CeCoSi3 is a metallic conductor, and has no bandgap.

CoGeTe exhibits a bandgap of 0.6 eV.

Cobalt aluminide has a bandgap of 0 eV. It is a metal.

CoHf2 has no bandgap: it is a metal.